Measured properties

As measured, Se (hexagonal (grey)) is found to have a density of 4.79 g/cm³.